Measured properties

- Er: magnetic order (experimental) ferromagnetic
- FeOOH (α, goethite): magnetic order (experimental) antiferromagnetic
- ThFe3 (R-3m, PuNi3 type): magnetic order (experimental) ferromagnetic
- Pr0.5Ca0.5MnO3 (CE-type, charge-ordered): magnetic order (experimental) antiferromagnetic
- FeTe (bi-stripe, slightly off-stoichiometric): magnetic order (experimental) antiferromagnetic
- NaFeAs (spin density wave, orthorhombic phase): magnetic order (experimental) antiferromagnetic
- Fe2As (tetragonal): magnetic order (experimental) antiferromagnetic
- MgCr2O4 (non-collinear): magnetic order (experimental) antiferromagnetic
- CeAs (type I or IA): magnetic order (experimental) antiferromagnetic
- LaSrFeO4: magnetic order (experimental) antiferromagnetic
- TlNiCl3 (P63/mmc, hexagonal): magnetic order (experimental) antiferromagnetic
- Co2FeSi: magnetic order (experimental) ferromagnetic
- FeSO4(H2O) (C2/c): magnetic order (experimental) antiferromagnetic
- NaFeAs (collinear stripe spin-density wave): magnetic order (experimental) antiferromagnetic
- Bi2Mn4O10 (Pbam, mullite-type, commensurate magnetic structure): magnetic order (experimental) antiferromagnetic
- Fe1.45Ti0.55O3 (ceramic): magnetic order (experimental) ferrimagnetic
- MnWO4 (commensurate AF1 ground state): magnetic order (experimental) antiferromagnetic
- Cu0.125Mn0.425Al0.45 (polycrystal, bcc κ, nominal composition, regardless of aging): magnetic order (experimental) ferromagnetic
- CaV2O4: magnetic order (experimental) antiferromagnetic
- SmCo2B2: magnetic order (experimental) antiferromagnetic
- MnAu4: magnetic order (experimental) ferromagnetic
- MnTiO3 (ilmenite): magnetic order (experimental) antiferromagnetic
- Ca2CoReO6: magnetic order (experimental) antiferromagnetic
- Pr1.2Sr1.8Mn2O7 (I4/mmm, powder): magnetic order (experimental) ferromagnetic
- EuTiO2.85H0.15 (cubic perovskite): magnetic order (experimental) ferromagnetic
- Ho (conical): magnetic order (experimental) ferromagnetic
- CoUO4: magnetic order (experimental) antiferromagnetic
- TbCuSi (P63/mmc, Ni2In type): magnetic order (experimental) antiferromagnetic
- FeS (NiAs type): magnetic order (experimental) antiferromagnetic
- CeSb (Fm-3m, NaCl type, tetragonally distorted below the Neel temperature): magnetic order (experimental) antiferromagnetic
- Rb2FeF5 (Pnma, non-collinear): magnetic order (experimental) antiferromagnetic
- LaMnO3 (Pnma, perovskite, ferromagnetic ac planes coupled antiferromagnetically along b): magnetic order (experimental) antiferromagnetic